Reported measurements

Experiment gives SiO2 (α-quartz) an elastic constant C14 of -17.9 GPa.
Experiments find that SiO2 (quartz, adiabatic) has an elastic constant C14 of 18 GPa.
Experiment gives CaCO3 (R-3c, calcite, 300 K) an elastic constant C14 of -20.58 GPa.
Experiments find that Se (trigonal, 300 K) has an elastic constant C14 of 6.2 GPa.
Experiment gives Bi (trigonal, adiabatic, 298 K) an elastic constant C14 of 7.2 GPa.
Experiment gives Hg (rhombohedral, 83 K) an elastic constant C14 of 4.7 GPa.
Experiment gives Te (trigonal, absolute value) an elastic constant C14 of 12.3 GPa.
Experiments find that As (R-3m, α-As) has an elastic constant C14 of -4.16 GPa.
Experiments find that LiNbO3 (299 K) has an elastic constant C14 of 7.88 GPa.
Experiment gives LiNbO3 (trigonal 3m, 298 K) an elastic constant C14 of 9 GPa.